Measured properties

Q: What activation energy of diffusion has been measured for Nb (above about the Debye temperature, for H)?
A: 0.106 eV.

Q: What activation energy of diffusion has been measured for Al (for Al)?
A: 1.31 eV.